| compound | isomer shift [mm/s], experimental |
|---|---|
| SnBr4 (relative to grey Sn, for Sn) | -1 |
| AuI (relative to 197Pt/Pt source, liquid helium temperature, for Au) | -1.3 |
| Fe3O4 (magnetite, relative to alpha-Fe; sextet with 49.2 T field, for Fe, 300 K) | 0.27 |
| Sn2(NCS)Br3 (against alpha-Sn, for Sn, 80 K) | 1.67 |
| EuSO4 (153Eu 83-keV transition, relative to Eu2O3, for Eu, 4.2 K) | 0.65 |
| FeSi2 (β, relative to alpha-Fe at room temperature; site b; milled and annealed, for Fe, 300 K) | 0.09 |
| FeSO4(H2O)7 (relative to metallic alpha-iron, for Fe) | 1.27 |
| KAuCl4(H2O)2 (relative to Au/Pt source at 4.2 K, for Au, 4.2 K) | 0.71 |
| Ba0.15La0.85CoO3 (relative to Fe metal; high-energy line, high-spin trivalent site, for Fe, 575 K) | 0.39 |
| BaFe10Mn2O19 (hexaferrite, 4f2 site, relative to alpha-Fe, for Fe, 80 K) | 0.48 |
| Cs2(AuBr2)(AuBr4) (powder, Au(I) site; reference stated as -1.276 mm/s shift relative to alpha-Fe, for Au, 16 K) | 0.4 |
| FePO4(H2O)2 (strengite, Fe3+, first sample, doublet of 32% area, relative to room-temperature alpha-Fe, for Fe) | 0.45 |
| SrFe12O19 (powder, M-type hexagonal ferrite, 2a site, relative to 57Fe in Rh, for Fe, 298 K) | 0.203 |
| Fe4(Fe(CN)6)3 (Prussian Blue, relative to iron metal; Fe(II) site, Fe(CN)6; hydrated, for Fe, 298 K) | -0.04 |
| FeN0.111 (Fm-3m, austenite, vs alpha-Fe at room temperature; Fe with one nearest N and N in second shell (ordered-model fit), for Fe) | 0.11 |
| Y3Fe5O12 (Ia-3d, garnet, a site, against Fe57 in stainless steel source, for Fe, 85 K) | 0.6 |